Reported measurements

composition, source, density [g/cm³]
"Nb3B4 (Immm, D7b, orthorhombic, calculated from the unit cell)", lab-measured, 7.333
Ar (solid), lab-measured, 1.67
ZrC (X-ray (theoretical) density), lab-measured, 6.66
(NH4)3ZnCl5 (orthorhombic), lab-measured, 1.81
"Pb2(SO4)O (C2/m, lanarkite, artificial material)", lab-measured, 6.923
"Fe3(PO4)2(H2O)8 (C2/m, vivianite)", lab-measured, 2.68
"Al2O3 (ceramic, alumina)", lab-measured, 4
"Ca2Al2SiO7 (gehlenite, 298 K)", lab-measured, 3.038
NH4BF4 (290.15 K), lab-measured, 1.851
"LiCl (Fm-3m, NaCl structure)", lab-measured, 2.074
Sb (from specific gravity), lab-measured, 6.71
(CaO)5(SiO2)6(H2O)9 (14 A tobermorite), lab-measured, 2.2